- La0.9Sr0.1InO3 (ceramic, perovskite, partial ionic conductivity, in air, acceptor-doped, oxygen-deficient O(3-delta), for O, 1073 K): activation energy of ionic conduction (experimental) 81 kJ/mol
- Na1.85Zn0.925Si1.075O4 (ceramic, for Na): activation energy of ionic conduction (experimental) 47 kJ/mol